Values from experiment

Researchers measured RuAsS (arsenopyrite type, 298 K) and found that its monoclinic angle β is 112.92 °.